In the laboratory, Fe0.25Mn0.25Cd0.25In0.17PSe3 (R-3, low-pressure phase, Birch-Murnaghan fit, nominal composition) shows a bulk modulus of 27 GPa.
According to lab measurements, MgO (Fm-3m, periclase, isothermal, reduced from shock compression) has a bulk modulus of 164.8 GPa.
According to lab measurements, RbF (Fm-3m, NaCl type) has a bulk modulus of 27.3 GPa.
In the laboratory, MgSiO3 (perovskite, adiabatic aggregate value) shows a bulk modulus of 246 GPa.
In the laboratory, MgAl2O4 (Fd-3m, spinel) shows a bulk modulus of 202 GPa.
According to lab measurements, PbTiO3 has a bulk modulus of 81.56 GPa.
According to lab measurements, V3Si has a bulk modulus of 177 GPa.
In the laboratory, Cs (isothermal) shows a bulk modulus of 1.698 GPa.